Laboratory data

Experiment gives SiC (6H, n-type, C face, with Al, 300 K) a Schottky barrier for electrons of 0.96 eV.
Experiment gives HfO2 (graphene contact, with C) a Schottky barrier for electrons of 2.05 eV.
Experiment gives GaAs (n-type; average where reported values spread, with Ir, 300 K) a Schottky barrier for electrons of 0.91 eV.
Experiments find that MoS2 (12 nm thick flake, with Ni) has a Schottky barrier for electrons of 0.15 eV.
Experiments find that InP ((100) face, n-type, indium-stabilized clean surface, with Ag, 300 K) has a Schottky barrier for electrons of 0.43 eV.
Experiment gives GaAs ((100) face, n-type, no interlayer, with Ag) a Schottky barrier for electrons of 0.9 eV.
Experiment gives Si ((111) face, n-type, epitaxial type-A interface, with NiSi2) a Schottky barrier for electrons of 0.65 eV.
Experiment gives SiC (n-type; average where reported values spread, with Ni, 300 K) a Schottky barrier for electrons of 1.4 eV.
Experiment gives Si (n-type, highest reported value, with Mn11Si19) a Schottky barrier for electrons of 0.72 eV.
Experiment gives GaAs ((110) face, Au deposited on air-cleaved surface, unannealed, with Au) a Schottky barrier for electrons of 0.83 eV.
Experiments find that GaAs (n-type, unannealed, approximate, with Pt) has a Schottky barrier for electrons of 0.9 eV.
Experiment gives Al2O3 (film, AlOx tunnel barrier, with Al) a Schottky barrier for electrons of 1.1 eV.
Experiments find that ZnS (n-type, highest reported value, with Pd, 300 K) has a Schottky barrier for electrons of 1.87 eV.
Experiments find that Ge (with W, 300 K) has a Schottky barrier for electrons of 0.48 eV.
Experiment gives AlAs (vacuum cleaved, with Au, 300 K) a Schottky barrier for electrons of 1.2 eV.
Experiments find that Si (n-type Si, with Fe) has a Schottky barrier for electrons of 0.63 eV.
Experiment gives ZnO (nonpolar face, vacuum-cleaved, with Al) a Schottky barrier for electrons of 0 eV.
Experiment gives Ge (n-type; average where reported values spread, with Rh, 300 K) a Schottky barrier for electrons of 0.4 eV.
Experiments find that Si ((111) face, C2H5-terminated n-Si, with Hg) has a Schottky barrier for electrons of 0.82 eV.
Experiment gives Si ((100) face, epitaxial, uniform 8-fold interface, with NiSi2) a Schottky barrier for electrons of 0.4 eV.
Experiment gives Si (with ErSi2) a Schottky barrier for electrons of 0.4 eV.
Experiments find that Ge (n-type Ge, no interlayer, with Ni) has a Schottky barrier for electrons of 0.54 eV.
Experiments find that SiC (F-43m, (100) face, 3C, contact annealed at 500 C, grown on 3C-SiC, with Pt) has a Schottky barrier for electrons of 1.12 eV.
Experiment gives Si (n-type, amorphous alloy contact, annealed 350 C 1 h, with Ir58Ta42) a Schottky barrier for electrons of 0.84 eV.